By experiment, one obtains for FeS2 (pyrite) a density of 4.93 g/cm³.